Band gap
- Ta2Re3: 0 eV
- W3Re: 0 eV
- MoRe: 0 eV
- Re3B: 0 eV
- Hf5Re24: 0 eV
- rhenium disilicide: 0.13 eV